compound, source, Poisson's ratio
"Al2O3 (ceramic, ceramic of density 3.90 g/cm3)", measured, 0.22
"Si ((111) face, in the plane of a (111) wafer)", measured, 0.262
"SiC (polycrystal, CVD material)", measured, 0.21
"MnO (Fm-3m, rock salt, from stiffness constants, along [100])", measured, 0.35
"Al2O3 (ceramic, 99.9% pure)", measured, 0.18
"H2O (P63/mmc, polycrystal, ice Ih, 260 K)", measured, 0.33
W (isotropic), measured, 0.28
HfC (cubic), measured, 0.18
"SiO2 (amorphous, F-doped, low OH)", measured, 0.17
Ni (cold drawn), measured, 0.3
Pb (cast), measured, 0.44
"CsBr (Pm-3m, cesium chloride, from stiffness constants, along [100])", measured, 0.21
"Pb5Ge3O11 (trigonal, Hill average of single-crystal constants, adiabatic, 298 K)", measured, 0.249
"Si4Al2O2N6 (ceramic, β-sialon)", measured, 0.288
TiB2 (298 K), measured, 0.11
"K (bcc, tension along [111], derived from measured elastic constants, along [111], 298 K)", measured, 0.23